formula, source, refractive index
"BP (F-43m, at 632.8 nm, zincblende, 298 K)", measured, 3
"CuCa(OH)(AsO4) (at 589 nm, higginsite, greatest principal value)", measured, 1.846
"LiNbO3 (at 632.8 nm, doped with 5 mol% MgO, Li/Nb = 0.97, along c)", measured, 2.1922
"LaF3 (at 589 nm, in the basal plane)", measured, 1.603
"Al2SiO5 (at 589 nm, sillimanite)", measured, 1.66
"YAlO3 (at 1078.5 nm, orthorhombic perovskite, along c)", measured, 1.908
"Na2Sr2Al2PO4F9 (at 589 nm, bøggildite, least principal value)", measured, 1.462
"Zr0.65Y0.6Pr0.1O2.35 (Fm-3m, at 582 nm, cubic fluorite, as grown, before vacuum annealing)", measured, 2.05
"BaMgF4 (at 532 nm, greatest principal value, 298 K)", measured, 1.4742
"Ca0.95Yb0.05F2.05 (Fm-3m, ceramic, fluorite, at lasing wavelength, 1025-1040 nm)", measured, 1.4422
"MgO (polycrystal, at 5000 nm, Intran 5)", measured, 1.637
"NaAlSiO4 (at 589 nm, carnegieite, middle principal value)", measured, 1.514
"TiO2 (film, evaporated from Ti3O5 at 0.15 nm/s, 300 C substrate)", measured, 2.18
(NH4)3UO2F5 (at 589 nm), measured, 1.495
"LiB3O5 (long-wavelength electronic limit n_inf, extrapolated, middle principal value)", measured, 1.594
"ZnS (F-43m, sphalerite, far infrared, below TO phonon (static), 298 K)", measured, 2.8
"SiO2 (amorphous, at 550 nm, fused quartz, 298 K)", measured, 1.459
"Ge3N4 (film, sputtered film, transparent only above 800 nm)", measured, 2.11
"Mg2GeO4 (Pnma, at 589 nm, orthorhombic, middle principal value)", measured, 1.717
"Cs2SO4 (at 434 nm, greatest principal value)", measured, 1.5775
"Mg2Al4Si5O18 (at 589 nm, cordierite, hexagonal, in the basal plane)", measured, 1.528
"K2H(IO3)2Cl (at 1064 nm, middle principal value)", measured, 1.74
(NH4)0.635K0.365Al(SO4)2(H2O)12 (at 686 nm), measured, 1.4553
"NaCl (at 199 nm, 293 K)", measured, 1.79